In the laboratory, LiFePO4 (Pnma, olivine, theoretical density) shows a density of 3.6 g/cm³.
According to lab measurements, FeAsS (arsenopyrite) has a density of 6.08 g/cm³.
According to lab measurements, NaAl2Si3AlO10(OH)2 (paragonite, specific gravity) has a density of 2.85 g/cm³.
According to lab measurements, (NH2OH)2(H2GeF6)(H2O)2 (monoclinic, 298 K) has a density of 2.229 g/cm³.